Experimental results

Experiments find that MnCO3 (rhodochrosite, pure composition) has a density of 3.7 g/cm³. Experiments find that (NH4)2Fe(SO4)2(H2O)6 (P21/c, mohrite, calculated from X-ray cell) has a density of 1.859 g/cm³. Experiment gives Pt a density of 21.46 g/cm³. Experiments find that Au (native gold, specific gravity) has a density of 19.3 g/cm³. Experiment gives Tl (Im-3m, β, bcc, 535 K) a density of 11.6 g/cm³. Experiment gives Zr (P63/mmc, α, hcp, 298 K) a density of 6.4 g/cm³. Experiment gives NaF (given as specific gravity) a density of 2.79 g/cm³. Experiments find that KClO4 (given as specific gravity) has a density of 2.52 g/cm³.